Experimental results

CsGaOCO3(H2O) (at 589 nm, greatest principal value) | experimental | refractive index 1.6
KNd(SO4)2(H2O)1 (at 589 nm, least principal value) | experimental | refractive index 1.6
TeO2 (at 1152 nm, paratellurite, in the basal plane, 298 K) | experimental | refractive index 2.2
SrAlF4(OH)(H2O) (at 589 nm, tikhonenkovite, least principal value) | experimental | refractive index 1.5
Sm(NO3)3(H2O)4 (at 589 nm, middle principal value) | experimental | refractive index 1.5
CaAl3(PO4)(SO4)(OH)6 (at 589 nm, woodhouseite, along c) | experimental | refractive index 1.6
K2Mg2(SO4)3 (at 589 nm, langbeinite, isotropic) | experimental | refractive index 1.5
CaTiO3 (average index, visible light) | experimental | refractive index 2.4
Ca5Si6O16(OH)2(H2O)2 (at 589 nm, riversideite, middle principal value) | experimental | refractive index 1.6
Si (amorphous, at 193 nm) | experimental | refractive index 1.1
KIO3 (at 589 nm, greatest principal value) | experimental | refractive index 1.8
Al2O3 (R-3c, at 589 nm, corundum, mean index) | experimental | refractive index 1.8